Measured properties

LiTaO3 (3m, 50 kHz, near-stoichiometric Li/Ta=0.992, along c) | lab-measured | static permittivity 46
SiO2 (amorphous, fused quartz, microwave frequency) | lab-measured | static permittivity 3.8
BaTiO3 (tetragonal, in the basal plane) | lab-measured | static permittivity 2000
Sr0.75Ba0.25Nb2O6 (approximate, along c) | lab-measured | static permittivity 3000
Si3N4 (bulk material) | lab-measured | static permittivity 7.9
KB5O8(H2O)4 (orthorhombic, clamped, along a) | lab-measured | static permittivity 5.5
CdS | lab-measured | static permittivity 9.12
SiO2 (at 94 GHz, along c, 298 K) | lab-measured | static permittivity 4.6
Al2O3 (film, typical thin-film capacitor dielectric, 400 A thick) | lab-measured | static permittivity 9
Ba3ZnTa2O9 (ceramic, complex perovskite, microwave frequency, cation ordered) | lab-measured | static permittivity 30
AlN (P63mc, ceramic, wurtzite, at 1 MHz, >99.5% purity) | lab-measured | static permittivity 8.9
CuCl (at 3 MHz, 293 K) | lab-measured | static permittivity 10
CaO (granules) | lab-measured | static permittivity 11.8
La0.68Ti0.96Al0.04O3 (ceramic, at microwave frequency) | lab-measured | static permittivity 72
CaAl2Si2O8 (anorthite, 298 K) | lab-measured | static permittivity 7.14
MgCaSi2O6 (diopside) | lab-measured | static permittivity 8.6
SrSiO3 (approximate value) | lab-measured | static permittivity 7
Mg4Ta2O9 (ceramic, at microwave frequency) | lab-measured | static permittivity 11.5
Al2O3 (sapphire, microwave frequency, along c, 297 K) | lab-measured | static permittivity 11.59
LiNbO3 (R3c, along c) | lab-measured | static permittivity 29.16
Na3AlF6 (cryolite) | lab-measured | static permittivity 8.13
PbF2 (cubic, temperature doubtful, printed as about 20 K) | lab-measured | static permittivity 29.3
ZnS (hexagonal 6 mm, along a, 298 K) | lab-measured | static permittivity 8.7
I2 (at 50 kHz to 10 MHz, along c, 298 K) | lab-measured | static permittivity 40